{"formula": "Ag (at 750 nm)", "source": "lab-measured", "extinction coefficient": 5.16}
{"formula": "SiO2 (at 5000 nm, quartz, in the basal plane)", "source": "lab-measured", "extinction coefficient": 0.00079}
{"formula": "ZnSe (at 441.6 nm)", "source": "lab-measured", "extinction coefficient": 0.16}
{"formula": "Na (at 665 nm)", "source": "lab-measured", "extinction coefficient": 2.8}
{"formula": "Mo (at 622 nm, bulk sample)", "source": "lab-measured", "extinction coefficient": 3.01}
{"formula": "ZnS (film, at 500 nm)", "source": "lab-measured", "extinction coefficient": 0.00027}
{"formula": "Si (at 13.5 nm)", "source": "lab-measured", "extinction coefficient": 0.002}
{"formula": "Bi (yellow light)", "source": "lab-measured", "extinction coefficient": 3.66}
{"formula": "NbSi2 (P6222, at 619.9 nm, C40, along c)", "source": "lab-measured", "extinction coefficient": 2.775}
{"formula": "Au (at 1550 nm)", "source": "lab-measured", "extinction coefficient": 11.5}
{"formula": "Cu (film, at 650 nm)", "source": "lab-measured", "extinction coefficient": 3.57}
{"formula": "Zn (at 398.2 nm, bulk metal)", "source": "lab-measured", "extinction coefficient": 2.92}
{"formula": "Bi (at 632.8 nm)", "source": "lab-measured", "extinction coefficient": 4}
{"formula": "SiC (at 193.7 nm, hexagonal, in the basal plane)", "source": "lab-measured", "extinction coefficient": 1.42}
{"formula": "TiSi2 (at 1549.8 nm, C54, along a)", "source": "lab-measured", "extinction coefficient": 4.128}
{"formula": "SiO (at 30.4 nm)", "source": "lab-measured", "extinction coefficient": 0.1}
{"formula": "Fe (at 12398 nm)", "source": "lab-measured", "extinction coefficient": 33.07}
{"formula": "PbS (at 193 nm, 298 K)", "source": "lab-measured", "extinction coefficient": 1.5}
{"formula": "Ba (at 578 nm, in vacuum)", "source": "lab-measured", "extinction coefficient": 1.52}
{"formula": "Mn (at 187.8 nm)", "source": "lab-measured", "extinction coefficient": 1.47}
{"formula": "Si (at 193 nm)", "source": "lab-measured", "extinction coefficient": 2.88}
{"formula": "Cu (at 488 nm)", "source": "lab-measured", "extinction coefficient": 2.53}
{"formula": "As2Se3 (at 605 nm, along a)", "source": "lab-measured", "extinction coefficient": 0.079}
{"formula": "CrSi2 (film, at 112.7 nm, polycrystalline film)", "source": "lab-measured", "extinction coefficient": 0.294}